According to lab measurements, CrOCl (78 K) has a unit cell of a = 3.852 Å, b = 7.714 Å, c = 3.163 Å. According to lab measurements, KAl(SO4)2 (P321, H3_2 (KAl(SO4)2 type)) has a unit cell of a = 4.71 Å, c = 7.96 Å. According to lab measurements, B (R-3m, β-rhombohedral) has a unit cell of a = 10.925 Å, c = 23.814 Å. In the laboratory, CoTiO3 (R-3, ilmenite) shows a unit cell of a = 5.044 Å, c = 13.961 Å. In the laboratory, Dy3Os4Ge13 (Pm-3n, Pr3Rh4Sn13 type) shows a unit cell of a = 8.984 Å. According to lab measurements, La0.8Ca0.2Cr0.84Co0.1Mn0.06O3 (powder, orthorhombic perovskite) has a unit cell of a = 5.469 Å, b = 7.767 Å, c = 5.522 Å. According to lab measurements, CuBr (hP4) has a unit cell of a = 4.06 Å. In the laboratory, MnPt3 (Pm-3m, Cu3Au type) shows a unit cell of a = 3.89 Å.